Laboratory data

formula & method & linear thermal expansion coefficient [10⁻⁶/K] \\
\hline
Ru (along a, 400 K) & experiment & 6.1 \\
Ni (purity above 98%) & experiment & 13.3 \\
BN (film, CVD, 293 to 673 K) & experiment & 1 \\
Ti5Si3 (hexagonal, 298 to 1273 K) & experiment & 10 \\
NbBe12 (mean, 80-2700 F, 300 to 1755 K) & experiment & 16.7 \\
Na4Zr2Si3O12 (NaSICON, along c, 298 to 893 K) & experiment & 37.5 \\
ThO2 (cubic) & experiment & 9.54 \\
Lu (polycrystal, polycrystalline average calculated from measured single-crystal expansion, 1200 K) & experiment & 14.8 \\
SiO2 (amorphous, film, oxide deposited from TEOS) & experiment & 1 \\
Al2TiO5 (average coefficient, along c) & experiment & 11.5 \\
KH2PO4 (in the basal plane, 123 to 298 K) & experiment & 22 \\
PuC0.82 (298 to 1173 K) & experiment & 11 \\
Zn (293 K) & experiment & 35.8 \\
ZnTe (F-43m, 300 K) & experiment & 8.8 \\
Al2O3 (ceramic, 99% Al2O3 substrate ceramic, 298 to 573 K) & experiment & 6.8 \\
Zn (hcp, 273 to 373 K) & experiment & 26.3 \\
Cu0.972Sn0.028 (570 K) & experiment & 18.9 \\
Al2O3 (R-3c, polycrystal, α, fine-grained fibre, >99% Al2O3, mean up to 1000 C) & experiment & 7.9 \\
Zr0.913Y0.087O1.957 (8 wt% yttria-stabilized zirconia, 293 to 1273 K) & experiment & 10.7 \\
Sc (mean coefficient) & experiment & 11.4 \\
Ag0.709Cd0.291 (polycrystal, well-annealed, provisional values, 30 wt% Cd, 400 K) & experiment & 23.4 \\
YAlO3 (along b, 100 K) & experiment & 3.24 \\
Al2O3 (R-3c, corundum, mean coefficient on heating, labelled alpha-1000; bulk linear, not along one axis) & experiment & 8.4 \\
Cu (298 to 873 K) & experiment & 18.8 \\